Values from experiment

Experiment gives Cu (Fm-3m, fcc) a melting point of 1360 K.
Experiment gives WB (I41/amd, α) a melting point of 2940 K.
Experiment gives PuF3 a melting point of 1700 K.
Experiment gives S (α-S7) a melting point of 312 K.
Experiments find that TlI (β) has a melting point of 715 K.
Experiments find that FeCr2O4 has a melting point of 2420 K.
Experiments find that CdS (P63mc, wurtzite) has a melting point of 1750 K.
Experiment gives Cu (approximate) a melting point of 1360 K.